Laboratory data

Q: What refractive index has been measured for Na4Zr2(SiO4)3 (at 589 nm, least principal value)?
A: 1.692.

Q: What refractive index has been measured for C (Fd-3m, diamond, infrared ATR crystal)?
A: 2.4.

Task: give the experimental result for CeCO3F (at 589 nm, bastnäsite, approximate, along c).
Answer: refractive index 1.82

Q: What refractive index has been measured for TiO2 (Pbca, at 491.6 nm, brookite, greatest principal value)?
A: 2.809.